Laboratory data

In the laboratory, Sn (self-diffusion, for Sn) shows an activation energy of diffusion of 1.04 eV.
According to lab measurements, Zn (P63/mmc, hcp, for Zn) has an activation energy of diffusion of 0.98 eV.
According to lab measurements, Si (intrinsic, neutral plus positive vacancy terms, for Ga) has an activation energy of diffusion of 3.7 eV.
In the laboratory, InAs (for Sn, 873 to 1173 K) shows an activation energy of diffusion of 1.17 eV.
According to lab measurements, PbSe (1e+18 carriers per cm³, for Fe) has an activation energy of diffusion of 1.62 eV.
According to lab measurements, Al (chemical diffusion, 1.1-16.4 at.% Zn alloys, for Zn) has an activation energy of diffusion of 1.1188 eV.
According to lab measurements, ZrO2 (polycrystal, monoclinic, volume diffusion, nanocrystalline, for O) has an activation energy of diffusion of 2.29 eV.
In the laboratory, Si (interstitial diffusion, intrinsic Si, average of two data sets, for Co, 1173 to 1373 K) shows an activation energy of diffusion of 0.53 eV.
According to lab measurements, LiNaSO4 (bcc, for Li) has an activation energy of diffusion of 0.63 eV.
In the laboratory, Fe0.745Al0.255 (Fm-3m, D03, for Fe) shows an activation energy of diffusion of 2.89 eV.
According to lab measurements, Si (transient-enhanced diffusion during rapid thermal annealing of implants, not equilibrium, for P) has an activation energy of diffusion of 2.2 eV.
In the laboratory, Si (amorphous, film, sputtered, above 500 C, for Si) shows an activation energy of diffusion of 4.4 eV.
According to lab measurements, Bi2Te3 (imperfect crystals, for Sn, along c, 533 to 773 K) has an activation energy of diffusion of 0.5 eV.
In the laboratory, CaMgSi2O6 (diopside, oxygen fugacity 1e-7 to 1e-11 Pa, for Li, along perpendicular to [010]) shows an activation energy of diffusion of 2.674 eV.
In the laboratory, Ag (for Pt) shows an activation energy of diffusion of 2.44 eV.